Laboratory data

Experiments find that Si (at Gamma point, 0 K) has a smallest direct gap of 3.37 eV.
Experiments find that AlAs (F-43m, zincblende) has a smallest direct gap of 3.0 eV.
Experiment gives GaP (unstrained) a smallest direct gap of 2.77 eV.
Experiment gives Si35C26N39 (band edge) a smallest direct gap of 3.81 eV.
Experiment gives Ag3AsS3 (R3c, proustite, E perpendicular to c, in the basal plane, 298 K) a smallest direct gap of 2.18 eV.
Experiments find that CdSiP2 (reflectance spectra, 300 K) has a smallest direct gap of 2.71 eV.
Experiment gives As2S3 (optical absorption and reflectivity) a smallest direct gap of 2.9 eV.
Experiments find that FeSi2 (film, β (orthorhombic), reference thin film) has a smallest direct gap of 0.87 eV.
Experiments find that GaP (77 K) has a smallest direct gap of 2.88 eV.
Experiment gives BaZrO3 (Pm-3m, cubic perovskite, Γ-Γ) a smallest direct gap of 5.3 eV.
Experiment gives FeSi1.92Ge0.08 (film, β, on strain-relaxed Si0.93Ge0.07/Si) a smallest direct gap of 0.83 eV.
Experiments find that C (Fd-3m, diamond, direct gap at zone centre, reflectance) has a smallest direct gap of 7.3 eV.
Experiment gives FeSi2 (Cmce, film, β, epitaxial film on Si, strained, optical absorption, 298 K) a smallest direct gap of 0.87 eV.
Experiment gives SrTiO3 (cubic perovskite, Γ-Γ) a smallest direct gap of 3.75 eV.
Experiments find that GaP (300 K) has a smallest direct gap of 2.81 eV.
Experiments find that AlSb (F-43m, zincblende, 300 K) has a smallest direct gap of 2.2 eV.